[lab-measured] CeB6 (Pm-3m, CaB6 type, two-Q structure, below 2.3 K): magnetic order = antiferromagnetic
[lab-measured] La0.8Sr0.2MnO3 (film, perovskite, PLD films on Si and LaAlO3, 10 K): magnetic order = ferromagnetic
[lab-measured] ErCo2Ge2: magnetic order = antiferromagnetic
[lab-measured] Mn5Ge3 (P63/mcm, D8_8, 10 K): magnetic order = ferromagnetic
[lab-measured] Ho (hexagonal, lowest-temperature phase): magnetic order = ferromagnetic
[lab-measured] Mn2VO4: magnetic order = ferrimagnetic
[lab-measured] EuS0.9955Cl0.0045 (Fm-3m, rock-salt): magnetic order = ferromagnetic
[lab-measured] NiPtF6 (R-3, LiSbF6 type): magnetic order = ferromagnetic
[lab-measured] Pr5Co19B6: magnetic order = ferromagnetic
[lab-measured] Ni2MnAl (Pm-3m, B2, quenched from above the B2-L2_1 ordering temperature): magnetic order = antiferromagnetic
[lab-measured] La0.67Na0.33MnO3 (R-3c, ceramic, rhombohedral perovskite): magnetic order = ferromagnetic
[lab-measured] GdH2 (fcc): magnetic order = antiferromagnetic